By experiment, one obtains for GaP (F-43m, zincblende, r41, 298 K) a Pockels coefficient of 0.97 pm/V.

Measurements on KH2PO4 (at 546.1 nm, longitudinal field along optic axis, 293 K) yield a Pockels coefficient of 10.6 pm/V.